Measured properties

## Be (α, hexagonal, for Be-Be, 293 K)
Measured results
bond length: 2.2 Å

## P (black, for P-P)
Measured results
bond length: 2.2 Å

## FeF2 (two short bonds of compressed octahedron, for Fe-F)
Measured results
bond length: 2 Å

## V7S8 (P3221, eliopoulosite, mean for V6 site, natural sample with minor Ni, Fe, for V-S)
Measured results
bond length: 2.4 Å

## RbAlSi3O8 (Rb-feldspar, shortest cation-oxygen distance, for Rb-O)
Measured results
bond length: 3 Å

## Ni2Mo6S8 (R-3, rhombohedral, shortest distance from M atom in site 1, for Ni-S)
Measured results
bond length: 2.2 Å

## ErGa4Ti2 (I4/mmm, powder, YbMo2Al4 type, for Ga-Ga)
Measured results
bond length: 2.7 Å

## RuSb2 (loellingite, for Sb-Sb, 298 K)
Measured results
bond length: 2.9 Å

## CdS (P63mc, wurtzite, average over the four bonds, for Cd-S)
Measured results
bond length: 2.5 Å

## Sb (As type, for Sb-Sb)
Measured results
bond length: 2.9 Å

## UB2 (P6/mmm, AlB2 type, for B-B)
Measured results
bond length: 1.8 Å

## HgTe (for Hg-Te)
Measured results
bond length: 2.8 Å

## UO2SO4 (β, short bond in uranyl group, for U-O)
Measured results
bond length: 1.8 Å

## Cr0.7Mn0.3I2 (C2/m, β, monoclinic CrI2 type, shorter distance in distorted octahedron, mixed metal site, for (Cr,Mn)-I)
Measured results
bond length: 2.8 Å

## RhP2 (P21/c, arsenopyrite type, for P-P, 298 K)
Measured results
bond length: 2.2 Å

## Ca2Al2SiO7 (gehlenite, tetrahedral Al site T1, for Al-O)
Measured results
bond length: 1.8 Å

## CaMg(CO3)2 (R-3, dolomite, for Mg-O)
Measured results
bond length: 2.1 Å

## Bi3Mn4O12(NO3) (P3, powder, Mn(1)-O(2), for Mn-O)
Measured results
bond length: 2 Å

## I2 (orthorhombic, for I-I)
Measured results
bond length: 2.7 Å

## HoH3 (LaF3 type (revised), hexagonal, measured on the deuteride HoD3, shortest distance, for Ho-H)
Measured results
bond length: 2.1 Å

## VP (NiAs type, for V-P)
Measured results
bond length: 2.4 Å

## Dy2(Pt(CN)4)3(H2O)21 (intrachain Pt-Pt spacing, for Pt-Pt)
Measured results
bond length: 3.2 Å

## Bi7In3Pb4S18 (P21/m, shortest of several, In partially substituted by Bi, for In-S)
Measured results
bond length: 2.6 Å

## La1.85Sr0.15CuO4 (in-plane Cu-O bond, taken as a/2, for Cu-O, in the basal plane)
Measured results
bond length: 1.9 Å

## CaPdF6 (R-3, LiSbF6 type, for Pd-F)
Measured results
bond length: 1.9 Å

## KCuF3 (I4/mcm, for Cu-F)
Measured results
bond length: 1.9 Å

## CdS (P63mc, wurtzite, single axial bond, for Cd-S, along c)
Measured results
bond length: 2.5 Å

## GeO2 (amorphous, glass, for Ge-O)
Measured results
bond length: 1.7 Å

## Be (for Be-Be, 298 K)
Measured results
bond length: 2.2 Å

## NaAl(SO4)2(H2O)12 (soda-alum, for Na-O)
Measured results
bond length: 2.5 Å

## VF2 (P42/mnm, rutile, for V-F)
Measured results
bond length: 2.1 Å

## Mn5O8 (Mn4+(2) site, octahedral, shortest bond, for Mn-O)
Measured results
bond length: 1.8 Å